Values from experiment

UPd2Ge2 (I4/mmm, ThCr2Si2 type) by measurement -> magnetic order antiferromagnetic
Sr0.95Co0.32Ti0.68O2.65 (film, epitaxial on SrTiO3-buffered Si, nominal 30% Co, oxygen deficient, 300 K) by measurement -> magnetic order ferromagnetic
Mn4.85Fe0.15Ge3 (P63/mcm, D8_8, 10 K) by measurement -> magnetic order ferromagnetic
Eu (simple helical) by measurement -> magnetic order antiferromagnetic
GdIr2 (Laves phase) by measurement -> magnetic order ferromagnetic
In2Mn2O7 (pyrochlore) by measurement -> magnetic order ferromagnetic
Fe9S10 (hexagonal pyrrhotite, at room temperature; ferrimagnetic above about 200 C) by measurement -> magnetic order antiferromagnetic
Pr0.5Sr0.5MnO3 (perovskite) by measurement -> magnetic order antiferromagnetic
Er6Mn23 (Mn sublattice ferrimagnetic, Er moments noncollinear) by measurement -> magnetic order ferrimagnetic
HoNi2Si2 by measurement -> magnetic order antiferromagnetic
FeV2O4 (I41/amd, spinel, tetragonal, canted, below about 60 K) by measurement -> magnetic order ferrimagnetic
Cr (at low temperatures) by measurement -> magnetic order antiferromagnetic
LaMnO3 (perovskite, orthorhombic O') by measurement -> magnetic order antiferromagnetic
Sr3Ir2O7 (collinear, moments along c) by measurement -> magnetic order antiferromagnetic
NaCrF4 by measurement -> magnetic order antiferromagnetic
Fe3BO6 (Pnma) by measurement -> magnetic order antiferromagnetic